FeSO4 (α) was studied experimentally, and its Néel temperature equals 24 K. As measured, UP0.4S0.6 (approximate) is found to have a Néel temperature of 200 K. TbFeO3 (perovskite) was studied experimentally, and its Néel temperature equals 652 K. FeNb3S6 (P6322, approximate, stripe phase onset; second zigzag transition lower) was studied experimentally, and its Néel temperature equals 45 K. As measured, Pr0.15Sr0.85MnO3 (ceramic, perovskite, C-type AFM, coupled to cubic-tetragonal transition) is found to have a Néel temperature of 260 K. As measured, BiFeO3 (distorted cubic perovskite) is found to have a Néel temperature of 673 K. EuC6 was studied experimentally, and its Néel temperature equals 40 K. As measured, ErFeO3 (distorted perovskite) is found to have a Néel temperature of 636 K.